Laboratory data

formula	bulk modulus (measured) [GPa]
NaAl11O17 (β-Al2O3)	150
Cu (isothermal)	137
Al (polycrystal, commercial purity foil)	72
Zn (polycrystal, 293 K)	60
Fe81.6Ga18.4 (Galfenol, typical value)	125
Mg2SiO4 (Fd-3m, ringwoodite, adiabatic, hydrous with 2.20 wt% H2O)	155
Rb	3
Y3Al5O12 (garnet)	180